Laboratory data

By experiment, one obtains for Eu2Hf2O7 (Fd-3m, powder, pyrochlore, two short bonds, for Eu-O) a bond length of 2.28 Å.